{"formula": "InSb (along [111], 293 K)", "source": "measured", "transverse speed of sound [km/s]": 1.84}
{"formula": "CdS (piezoelectrically active shear mode, 300 K)", "source": "measured", "transverse speed of sound [km/s]": 1.8}
{"formula": "Si (polarised along [110], along [001], 298 K)", "source": "measured", "transverse speed of sound [km/s]": 5.8446}
{"formula": "Cd (hexagonal, polarised along [010], along [100], 293 K)", "source": "measured", "transverse speed of sound [km/s]": 2.05}
{"formula": "CaCO3 (R-3c, calcite, displacement along [-12-10], along [10-10])", "source": "measured", "transverse speed of sound [km/s]": 4.01}
{"formula": "B4C (ceramic, typical polycrystalline ceramic, density 2.52 g/cm3)", "source": "measured", "transverse speed of sound [km/s]": 8.7}
{"formula": "Pb (fast mode, rho v^2 = C44, along [110])", "source": "measured", "transverse speed of sound [km/s]": 1.26}
{"formula": "CdTiO3 (perovskite, isotropic aggregate)", "source": "measured", "transverse speed of sound [km/s]": 3.99}
{"formula": "CaCO3 (R-3c, calcite, Hill average of single-crystal stiffnesses, 298 K)", "source": "measured", "transverse speed of sound [km/s]": 3.45}
{"formula": "GaP (polarised along <110>, along [111], 300 K)", "source": "measured", "transverse speed of sound [km/s]": 3.466}
{"formula": "Mg2SiO4 (forsterite, displacement along [010], along [101])", "source": "measured", "transverse speed of sound [km/s]": 4.784}
{"formula": "TiN", "source": "measured", "transverse speed of sound [km/s]": 5.72}